Measured properties

compound	melting point (experimental) [°C]
MnSi (congruent)	1275
YbCl3(H2O)6	154